Reported measurements

compound	linear thermal expansion coefficient (lab-measured) [10⁻⁶/K]
VC (293 to 2473 K)	9.6
Al2O3 (polycrystal, 273 to 900 K)	7.69
SiC (whisker, typical value)	4
Si3N4 (mean, within about 25-1000 C)	3
YbB12 (300 K)	3.75
Al2O3 (ceramic, 96% alumina)	7.1
Pu (ε, 753 to 913 K)	37
SmBaCo2O5 (ceramic, in air, oxygen content 5+delta, 373 to 1073 K)	21.6
Tl (in the basal plane, 20 K)	5.7
(Mn0.96Fe0.04)3(Zn0.5Ge0.5)N (antiperovskite, within negative-expansion window at magnetic transition)	-25
HfC (2273 K)	7.7
Sb	11.34
GaAs (cubic, 298 to 573 K)	5.93
FeTe2 (along a, 800 K)	61
GaN (P63mc, film, wurtzite, on sapphire, along c, 300 to 350 K)	2
Zn (along a, 273 to 373 K)	15